Laboratory data

Q: What resistivity has been measured for Er (P63/mmc, hcp, 298 K)?
A: 87 μΩ cm.

Q: What resistivity has been measured for Ag0.76Cd0.24 (α, probably recrystallized)?
A: 6.2 μΩ cm.

Q: What resistivity has been measured for Ag (near 273 K (temperature printed as 237 K))?
A: 1.5 μΩ cm.

Q: What resistivity has been measured for Cu (commercially pure wrought copper, C10100-C10300, 293 K)?
A: 1.7 μΩ cm.